Measured properties

By experiment, one obtains for Pu0.2Zr0.8 (εβ, intrinsic diffusion in concentration gradient, for Zr, 1023 to 1173 K) a diffusion prefactor D0 of 0.8 cm²/s.
Measurements on Ta (polycrystal, for C, 1473 to 1873 K) yield a diffusion prefactor D0 of 0.0257 cm²/s.
By experiment, one obtains for Pt (13.9 at.% Cu alloy, for Cu, 1314 to 1674 K) a diffusion prefactor D0 of 0.049 cm²/s.
By experiment, one obtains for Cd (for Ag, along c, 473 to 583 K) a diffusion prefactor D0 of 1.4 cm²/s.
Measurements on Si (singly positive vacancy term, at n = ni, for In) yield a diffusion prefactor D0 of 0.6 cm²/s.
By experiment, one obtains for Ti (Im-3m, β, for Ti, 1228 to 1784 K) a diffusion prefactor D0 of 0.000454 cm²/s.
Measurements on Ge (for Li, 623 to 1073 K) yield a diffusion prefactor D0 of 0.0013 cm²/s.
By experiment, one obtains for Fe0.9853Mo0.0147 (polycrystal, paramagnetic, for Fe, 953 to 1173 K) a diffusion prefactor D0 of 47.7 cm²/s.
Measurements on Ag (Fm-3m, fcc, for Ag) yield a diffusion prefactor D0 of 0.44 cm²/s.
By experiment, one obtains for Al0.18Fe0.82 (polycrystal, α, ferromagnetic state, for Fe, 816 to 953 K) a diffusion prefactor D0 of 0.01 cm²/s.
By experiment, one obtains for Ti (polycrystal, beta, low-energy term of two-exponential fit, for Ni, 1198 to 1873 K) a diffusion prefactor D0 of 0.0092 cm²/s.
Measurements on Ti (β, low-temperature term of two-exponential fit, for Mn, 1200 to 1900 K) yield a diffusion prefactor D0 of 0.0076 cm²/s.
By experiment, one obtains for Nb0.26U0.74 (interdiffusion, for Nb-U, 1165 to 1398 K) a diffusion prefactor D0 of 0.82 cm²/s.
By experiment, one obtains for Pr (Im-3m, polycrystal, bcc, for Ag, 1073 to 1193 K) a diffusion prefactor D0 of 0.032 cm²/s.
Measurements on Ag0.97Ge0.03 (polycrystal, for Ag, 973 to 1123 K) yield a diffusion prefactor D0 of 1.59 cm²/s.
By experiment, one obtains for Ge (low dopant concentration, for Sb) a diffusion prefactor D0 of 3.2 cm²/s.
By experiment, one obtains for Ni (for Si, 1400 to 1600 K) a diffusion prefactor D0 of 1.5 cm²/s.
Measurements on Ge (for Ge, 1003 to 1189 K) yield a diffusion prefactor D0 of 10.8 cm²/s.
Measurements on Cr0.382Ni0.618 (fcc, for Cr, 1164 to 1625 K) yield a diffusion prefactor D0 of 0.2 cm²/s.
Measurements on Ni (for Ni, 953 to 1103 K) yield a diffusion prefactor D0 of 5.8 cm²/s.
Measurements on Fe (γ, for N, 1173 to 1623 K) yield a diffusion prefactor D0 of 0.91 cm²/s.
By experiment, one obtains for Si (intrinsic, positive vacancy term, for B) a diffusion prefactor D0 of 0.76 cm²/s.
Measurements on Ni (low hydrogen concentration, for H, 273 to 631 K) yield a diffusion prefactor D0 of 0.0048 cm²/s.
By experiment, one obtains for Ti (beta, for H, 773 to 1373 K) a diffusion prefactor D0 of 0.0054 cm²/s.